Measured properties

Task: give the experimental result for UPt3 (hexagonal).
Answer: elastic constant C11 309 GPa

Q: What elastic constant C11 has been measured for Si (298 K)?
A: 167 GPa.

Q: What elastic constant C11 has been measured for MgAl2O4 (Fd-3m, spinel)?
A: 292 GPa.

Task: give the experimental result for Na (Im-3m, bcc).
Answer: elastic constant C11 7.6 GPa

Task: give the experimental result for KCl (1023 K).
Answer: elastic constant C11 19 GPa

Q: What elastic constant C11 has been measured for UO2 (Fm-3m, fluorite)?
A: 396 GPa.

Q: What elastic constant C11 has been measured for LiH (7Li isotope, adiabatic, 298 K)?
A: 67 GPa.

Q: What elastic constant C11 has been measured for CaF2 (80 K)?
A: 172 GPa.

Q: What elastic constant C11 has been measured for Si (Fd-3m, diamond)?
A: 168 GPa.

Task: give the experimental result for Er (P63/mmc, hcp, 298 K).
Answer: elastic constant C11 86 GPa

Task: give the experimental result for LiBr (cubic, 298 K).
Answer: elastic constant C11 39 GPa

Task: give the experimental result for HoNi2B2C (77 K).
Answer: elastic constant C11 295 GPa

Q: What elastic constant C11 has been measured for TlBr (100 K)?
A: 43 GPa.

Task: give the experimental result for PbMg0.2367Nb0.4733Ti0.29O3 ([001] poled, constant field).
Answer: elastic constant C11 124 GPa

Q: What elastic constant C11 has been measured for AgGaS2 (I-42d, chalcopyrite)?
A: 88 GPa.

Q: What elastic constant C11 has been measured for Pb0.988(Ti0.48Zr0.52)0.976Nb0.024O3 (ceramic, poled ceramic, constant field)?
A: 121 GPa.

Q: What elastic constant C11 has been measured for Si3N4 (β)?
A: 433 GPa.

Task: give the experimental result for Nb (Im-3m, bcc).
Answer: elastic constant C11 236 GPa

Task: give the experimental result for CaF2 (295.5 K).
Answer: elastic constant C11 165 GPa

Task: give the experimental result for LiF.
Answer: elastic constant C11 113 GPa

Q: What elastic constant C11 has been measured for Gd3Ga5O12 (garnet, 293 K)?
A: 287 GPa.

Q: What elastic constant C11 has been measured for ZnS (P63mc, wurtzite)?
A: 131 GPa.

Q: What elastic constant C11 has been measured for C (graphite (hexagonal))?
A: 1060 GPa.

Task: give the experimental result for MnO (manganosite, 298 K).
Answer: elastic constant C11 227 GPa

Task: give the experimental result for TiC (298 K).
Answer: elastic constant C11 524 GPa

Task: give the experimental result for Cr.
Answer: elastic constant C11 347 GPa

Task: give the experimental result for In (I4/mmm, body-centered tetragonal, adiabatic, 298 K).
Answer: elastic constant C11 45 GPa

Task: give the experimental result for Mo.
Answer: elastic constant C11 450 GPa

Task: give the experimental result for MnF2 (P42/mnm, rutile, 300 K).
Answer: elastic constant C11 102 GPa

Q: What elastic constant C11 has been measured for LiTaO3 (constant field)?
A: 233 GPa.

Q: What elastic constant C11 has been measured for Cu0.9583Ga0.0417?
A: 165 GPa.

Task: give the experimental result for Pu0.967Ga0.033 (Fm-3m, δ (fcc), δ-Pu stabilised with 1 wt% Ga, 300 K).
Answer: elastic constant C11 36 GPa